Reported measurements

Experiment gives Ca3PbZn4(SiO4)4 (esperite, B-centred cell) a unit cell of a = 17.628 Å, b = 8.27 Å, c = 30.52 Å.
Experiment gives Cs2KSmCl6 (Fm-3m, elpasolite (cubic K2NaAlF6 type)) a unit cell of a = 11.213 Å.
Experiments find that Mg0.2Mn0.8Fe2O4 has a unit cell of a = 8.48 Å.
Experiments find that Mn2Ti3O8 (cation-deficient ordered spinel) has a unit cell of a = 8.48 Å.
Experiment gives ZrB (fcc) a unit cell of a = 4.7 Å.
Experiments find that OsBiSe (arsenopyrite type, 298 K) has a unit cell of a = 6.52 Å, b = 6.46 Å, c = 6.57 Å.
Experiment gives PtS (B17 cooperite) a unit cell of c = 6.1 Å.
Experiment gives Os2Si3 (orthorhombic) a unit cell of a = 11.157 Å, b = 8.964 Å, c = 5.58 Å.
Experiments find that RbZn4Ga5S12 (hexagonal) has a unit cell of a = 13.421 Å, c = 9.115 Å.
Experiment gives Cs2AgAuCl6 (Pm-3m, perovskite) a unit cell of a = 5.33 Å.
Experiment gives Ba(Lu0.5Pa0.5)O3 (perovskite, (NH4)3FeF6 structure) a unit cell of a = 8.666 Å.
Experiment gives PbI2 (P-3m1, 2H) a unit cell of a = 4.56 Å, c = 6.98 Å.
Experiment gives BaAl4(AsO4)3(OH)5(H2O)5 (P-43m, barium-alumopharmacosiderite) a unit cell of a = 7.713 Å.
Experiments find that PbO (massicot, orthorhombic) has a unit cell of a = 5.489 Å, b = 4.755 Å, c = 5.891 Å.
Experiments find that Tm2Pb3Sn3S12 (orthorhombic) has a unit cell of a = 3.894 Å, b = 20.056 Å, c = 11.501 Å.
Experiments find that NH4V(HPO4)2 (α) has a unit cell of a = 7.173 Å, b = 8.841 Å, c = 9.458 Å.